Measured properties

compound & method & unit cell \\
\hline
KAl(SO4)2 (H3_2) & experiment & a = 4.72 Å, c = 7.98 Å \\
Na2CrO4 (orthorhombic) & experiment & a = 7.146 Å, b = 9.264 Å, c = 5.864 Å \\
Mn2Ru(CN)6(H2O)8 (monoclinic) & experiment & a = 9.48 Å, b = 7.61 Å, c = 12.49 Å \\
CaAl2Si4O12(H2O)2 (wairakite, monoclinic) & experiment & a = 13.69 Å, b = 13.68 Å, c = 13.56 Å \\
(H3O)4Cu8Sn3S13 (cubic) & experiment & a = 17.878 Å \\
W5Si3 (I4/mcm, W5Si3 type) & experiment & a = 9.645 Å, c = 4.97 Å \\
MnBi (high-temperature phase, stable above 633 K) & experiment & a = 4.339 Å, c = 5.964 Å \\
TaO2 (tetragonal) & experiment & a = 4.709 Å, c = 3.065 Å \\
SmBa2Cu3O7 (nominal O7) & experiment & b = 3.899 Å \\
TlCa2Ba2Cu3O9 (P4/mmm, ceramic, 1223, tetragonal, 298 K) & experiment & a = 3.843 Å, c = 15.871 Å \\
CoB (FeB type) & experiment & a = 3.956 Å, b = 5.253 Å, c = 3.043 Å \\
(NH4)2Mn(SO4)2(H2O)6 (Tutton salt, monoclinic) & experiment & c = 6.256 Å \\
LaRu4B4 (P42/n, NdCo4B4 type) & experiment & a = 7.541 Å, c = 4.012 Å \\
Cs2NaTmBr6 (Fm-3m, elpasolite (cubic K2NaAlF6 type)) & experiment & a = 11.253 Å \\
CdO (face-centred cubic) & experiment & a = 4.689 Å \\
K3P3O9 & experiment & a = 11.074 Å, b = 11.965 Å, c = 7.35 Å \\
YFe12 (I4/mmm, powder, ThMn12 type) & experiment & a = 8.44 Å, c = 4.795 Å \\
Fe1.6SiO4 (laihunite) & experiment & a = 4.805 Å, b = 10.189 Å, c = 17.403 Å \\
NaCaAl6(PO4)4(OH)9(H2O)3 (P41212, millisite) & experiment & a = 7 Å, c = 18.99 Å \\
LiNi0.5Ti0.5O2 (LiFeO2 structure) & experiment & a = 4.144 Å \\
ZrO2 (P42/nmc, tetragonal, pseudo-cubic fluorite-type cell, extrapolated to 0 K) & experiment & a = 5.05 Å, c = 5.18 Å \\
Au0.125In0.875Li (ordered Zintl phase) & experiment & a = 6.704 Å \\
MnTe0.73Se0.27 (P63/mmc, NiAs type) & experiment & a = 4.07 Å, c = 6.645 Å \\
Na4Al3Si9O24Cl (marialite (scapolite type)) & experiment & a = 12.064 Å, c = 7.514 Å \\